Experimental results

In the laboratory, Ti (atomisation enthalpy at 298 K, 298 K) shows a cohesive energy of 469.9 kJ/mol.

According to lab measurements, Rh (enthalpy of formation of monatomic gas) has a cohesive energy of 556 kJ/mol.

According to lab measurements, Cs (enthalpy of sublimation) has a cohesive energy of 78.7 kJ/mol.

In the laboratory, Hf (atomization enthalpy of standard state, 298 K) shows a cohesive energy of 619 kJ/mol.